Experiment gives CsCl (from measurements near half the Debye temperature) a Debye temperature of 175 K. Experiment gives SiC (P63mc, 6H, 300 K) a Debye temperature of 1200 K. Experiments find that HgSe (F-43m, cubic) has a Debye temperature of 242 K. Experiments find that NbC0.770 (calorimetric) has a Debye temperature of 500 K. Experiments find that In has a Debye temperature of 129 K. Experiment gives Ca (calorimetric, 22 to 62 K) a Debye temperature of 226 K. Experiment gives InAs (calorimetric, 150 K) a Debye temperature of 303 K. Experiment gives La (hexagonal, approximate) a Debye temperature of 140 K. Experiments find that Be (from specific heat near T = half the Debye temperature, calorimetric) has a Debye temperature of 940 K. Experiments find that LaCl3 (calorimetric) has a Debye temperature of 119 K. Experiments find that Pb (Debye function fit to specific heat, calorimetric) has a Debye temperature of 88 K. Experiments find that NdOs4As12 (Im-3, filled skutterudite, from fit with additional Einstein term, calorimetric) has a Debye temperature of 350 K. Experiment gives Ag (elastic) a Debye temperature of 214 K. Experiment gives Sn (metallic) a Debye temperature of 200 K. Experiment gives MgF2 (tetragonal) a Debye temperature of 535 K. Experiment gives USn3 (powder, Mössbauer lattice temperature at the Sn site, using bare 119Sn mass) a Debye temperature of 250 K. Experiments find that Cr (fit to 10-300 K data, corrected from isotope to natural element) has a Debye temperature of 510 K. Experiment gives Te (mostly from very low temperature heat capacity, calorimetric) a Debye temperature of 153 K. Experiments find that Ca (from heat capacity near half the Debye temperature, calorimetric) has a Debye temperature of 230 K. Experiment gives Ca (fcc) a Debye temperature of 230 K. Experiment gives TiO2 a Debye temperature of 782 K. Experiment gives VO1.998 (from Cp at 50-100 K using Debye function tables, calorimetric, 50 to 100 K) a Debye temperature of 780 K. Experiments find that Ti3AlC2 (312 MAX phase, elastic) has a Debye temperature of 758 K. Experiments find that Zn (from measured elastic constants, elastic) has a Debye temperature of 305 K. Experiments find that BaF2 (cubic) has a Debye temperature of 282 K. Experiment gives Kr (solid, low temperature limit) a Debye temperature of 72 K. Experiments find that MgO (from elastic constants extrapolated to 0 K, elastic) has a Debye temperature of 946 K. Experiment gives W a Debye temperature of 348 K. Experiment gives Pt (fitted to heat capacity near half the Dulong-Petit value, calorimetric) a Debye temperature of 230 K. Experiments find that Ga (α, calorimetric) has a Debye temperature of 325 K. Experiments find that KCl (Debye fit near T = 0.3 theta, calorimetric) has a Debye temperature of 230 K. Experiment gives In (low temperature, calorimetric) a Debye temperature of 109 K.